Experimental results

- Sr0.9Pr0.1Fe10Al2O19 (P63/mmc, M-type hexaferrite): Curie temperature (experimental) 622 K
- Y2.525Eu0.475Ga1.0Fe4.0O12 (film, garnet): Curie temperature (experimental) 418 K
- GdNi2: Curie temperature (experimental) 81 K
- La0.6Pr0.1Ba0.3Mn0.9Fe0.1O3: Curie temperature (experimental) 277 K
- Sr2Fe0.9V0.1MoO6 (polycrystal, in 0.05 T; partial B-site antisite disorder): Curie temperature (experimental) 324 K
- Co2MnSn (L21): Curie temperature (experimental) 829 K
- La0.67Sr0.33Mn0.95Fe0.05O3: Curie temperature (experimental) 275 K
- Sm2Fe17C2.2: Curie temperature (experimental) 673 K